Laboratory data

Experiments find that Mo (Im-3m, bcc) has an elastic constant C11 of 450.02 GPa.